Values from experiment

| compound | magnetic order, measured |
|---|---|
| Fe2Mo3O8 | antiferromagnetic |
| UPd2Si2 (I4/mmm, ThCr2Si2 type, commensurate type-I) | antiferromagnetic |
| AgCrSe2 (ferromagnetic layers stacked antiparallel) | antiferromagnetic |
| TbAsO4 (zircon type (orthorhombic below Jahn-Teller transition)) | antiferromagnetic |
| CsCrCl3 (powder, hexagonal perovskite, 4.2 K) | antiferromagnetic |
| GdBaCo2O5.5 | antiferromagnetic |
| NdRh4B4 (CeCo4B4 type, coexists with superconductivity) | antiferromagnetic |
| UNSe (P4/nmm, PbFCl type) | ferromagnetic |
| Mn3GaN (antiperovskite) | antiferromagnetic |
| CaMn3V4O12 (quadruple perovskite) | antiferromagnetic |
| Fe3C (orthorhombic) | ferromagnetic |
| SrFe2As2 (ThCr2Si2 type) | antiferromagnetic |
| Ni2Mn0.7Cu0.3Ga0.84Al0.16 (polycrystal, L1_0 martensite) | ferromagnetic |
| GdAu2In (Fm-3m, L2_1 (Heusler)) | antiferromagnetic |
| TbPO4 (zircon, canted, two collinear sublattices 40 deg off c axis) | antiferromagnetic |
| ThMn2Ge2 (Mn moments) | antiferromagnetic |
| NdMnO3 (perovskite, canted) | antiferromagnetic |
| GdAlO3 | antiferromagnetic |
| EuSn3 | antiferromagnetic |
| CoFe2O4 (cubic ferrite) | ferrimagnetic |
| FePO4 (trigonal) | antiferromagnetic |
| RuSr2GdCu2O8 (Ru-1212, Ru moments, with weak ferromagnetic component) | antiferromagnetic |
| Y3Ni7B2C (P63/mmc, with cluster glass contribution) | ferromagnetic |
| FePt (tetragonal, ordered) | ferromagnetic |
| Mn0.61Rh0.39 (polycrystal, γ) | antiferromagnetic |
| Sm0.5Ca0.5Mn0.95Cr0.05O3 | ferromagnetic |
| Fe2O3 (R-3c, hematite, with parasitic ferromagnetism) | antiferromagnetic |
| VCl2 (P-3m1, triangular) | antiferromagnetic |
| SmFe4Sb12 (Im-3, filled skutterudite) | ferromagnetic |
| Pr0.65Sr0.15Ca0.2MnO3 (polycrystal, bulk, slightly oxygen deficient (O about 2.93)) | ferromagnetic |
| MnCl2(H2O)2 (antiferromagnetic order within chains) | antiferromagnetic |
| Sm (0 K) | antiferromagnetic |